Ge (neutral donor, optical value from excited-state transitions, for Sb) | lab-measured | defect level below the conduction band 10 meV
Si (donor, for P) | lab-measured | defect level below the conduction band 46 meV
SiC (P63mc, 4H, donor, cubic-like site, for N) | lab-measured | defect level below the conduction band 124 meV
Ga0.65In0.35P (donor, two-donor two-band analysis, from lowest conduction band, for S) | lab-measured | defect level below the conduction band 170 meV
SiC (P63mc, 6H, donor, level D2, for N) | lab-measured | defect level below the conduction band 130 meV
Si (donor, interstitial, for Li) | lab-measured | defect level below the conduction band 31 meV
GaP (isoelectronic trap, electron binding energy, ground state, for N-N pair, NN3 (211)) | lab-measured | defect level below the conduction band 41 meV
InP (donor, for S) | lab-measured | defect level below the conduction band 7 meV
GaP (donor, Ga site, for Li, 2 K) | lab-measured | defect level below the conduction band 61 meV
Si (donor, valley-orbit split excited 1s(T2) state, for Sb) | lab-measured | defect level below the conduction band 33 meV
ZnO (P63mc, wurtzite, shallow donor, for H) | lab-measured | defect level below the conduction band 35 meV
Ga2O3 (C2/m, film, β, donor, Ge concentration 3.0e17 cm-3, for Ge) | lab-measured | defect level below the conduction band 29 meV
GaN (donor, dilute limit, for Si) | lab-measured | defect level below the conduction band 27 meV
GaP (isoelectronic acceptor, approximate, for Zn-O nearest-neighbour complex) | lab-measured | defect level below the conduction band 310 meV
AlN (film, donor, Si-doped, donor concentration 8.8e18 cm-3, for Si) | lab-measured | defect level below the conduction band 238 meV